Measured properties

composition & method & thermal conductivity [W/(m K)] \\
\hline
Cu & experiment & 406 \\
Rb (200 K) & experiment & 59 \\
TiC & experiment & 20 \\
BaB6 (cubic) & experiment & 47 \\
SrF2 (300 K) & experiment & 8.3 \\
VC0.85 (293 K) & experiment & 8.5 \\
KGd(WO4)2 (wolframite type, along c) & experiment & 3.4 \\
TiNiSn0.95Sb0.05 (polycrystal, nanograined, ball-milled and shock compacted, 298 K) & experiment & 4 \\